Laboratory data

[lab-measured] CoBr2 (hexagonal, 298 K): formation enthalpy = -215.7 kJ/mol
[lab-measured] BeCl2 (orthorhombic, 298 K): formation enthalpy = -490.8 kJ/mol
[lab-measured] TiCl3 (298 K): formation enthalpy = -718 kJ/mol
[lab-measured] Ce(SO4)2: formation enthalpy = -2343 kJ/mol
[lab-measured] Cr3Si (298 K): formation enthalpy = -141.5 kJ/mol
[lab-measured] FeS2 (Pnnm, marcasite): formation enthalpy = -167.4 kJ/mol
[lab-measured] Fe2(SO4)3 (R-3, 298.15 K): formation enthalpy = -2583 kJ/mol
[lab-measured] HgO (yellow, hexagonal): formation enthalpy = -90.5 kJ/mol
[lab-measured] WOF4 (monoclinic): formation enthalpy = -1445 kJ/mol
[lab-measured] SbCl3 (298 K): formation enthalpy = -382.4 kJ/mol
[lab-measured] Li0.19U3O8 (298.15 K): formation enthalpy = -3632.9 kJ/mol
[lab-measured] MgBr2 (298 K): formation enthalpy = -524.26 kJ/mol
[lab-measured] WC (hexagonal, 298 K): formation enthalpy = -40.6 kJ/mol
[lab-measured] Mo2C (β, hexagonal, 298 K): formation enthalpy = -49 kJ/mol
[lab-measured] ZrBr4 (cubic): formation enthalpy = -760 kJ/mol
[lab-measured] As2Se3 (rhomb, 298 K): formation enthalpy = -102.5 kJ/mol